Q: What magnetic order has been measured for Tl0.5Pb0.5Sr2YCu2O7 (Tl1212)?
A: antiferromagnetic.

Q: What magnetic order has been measured for K2CuF4?
A: ferromagnetic.

Task: give the experimental result for NdFe11Ti (I4/mmm, polycrystal, ThMn12 type, 298 K).
Answer: magnetic order ferromagnetic

Q: What magnetic order has been measured for Dy3Co11B4?
A: ferrimagnetic.

Task: give the experimental result for SrCoO2.5 (brownmillerite (orthorhombic)).
Answer: magnetic order antiferromagnetic

Q: What magnetic order has been measured for Ni3Mn (ordered)?
A: ferromagnetic.

Q: What magnetic order has been measured for Ca3FeRhO6?
A: antiferromagnetic.

Task: give the experimental result for Nd5Fe2B6.
Answer: magnetic order ferromagnetic